composition	static permittivity (experimental)
LiNbO3 (perpendicular to polar axis, in the basal plane, 300 K)	75
NH4H2AsO4 (tetragonal, paraelectric, constant strain (clamped), along a)	74
Be3Al2Si6O18 (P6/mcc, beryl, at 1 kHz, in the basal plane)	6.9
MnMoO4 (ceramic, microwave frequency)	8.5
Ba(Mg0.30Ta0.60Ti0.10)O3 (ceramic, at 5.2 GHz)	26
SiO2 (α-quartz, along c, 298 K)	4.7
C (Fd-3m, diamond, at 1 kHz)	5.7
NaBr	6.4
CdS (clamped, hexagonal 6mm, along c)	9.5
Al2O3 (ceramic, 99.5% pure)	9.5
Al2O3 (sapphire, microwave, typical value, in the basal plane, 77 K)	9.4
SiO2 (film, MFI zeolite (pure-silica), calcined, in situ grown b-oriented microporous film, along b)	2.7
KBr (10^2 to 10^10 Hz, 298 K)	4.9
AlN (P63mc, wurtzite, average)	9.1
Pb0.5Ca0.5Fe0.5Nb0.5O3 (ceramic, at microwave frequency)	104
BaTiO3 (tetragonal perovskite, at 1 kHz, approximate, 298 K)	1500